Values from experiment

composition & method & hole mass [m_e] \\
\hline
InAs (F-43m, zincblende, light holes) & experiment & 0.023 \\
ZnO (P63mc, wurtzite, along c) & experiment & 0.31 \\